formula & method & density [g/cm³] \\
\hline
Cu3Al4(PO4)2(OH)12(H2O)2 (sieleckiite, measured specific gravity) & experiment & 3.02 \\
UTi2O6 (C2/m, brannerite) & experiment & 6.35 \\